compound	density (experimental) [g/cm³]
Na2HPO4(H2O)7 (monoclinic)	1.679
NiSe (300 K)	7.2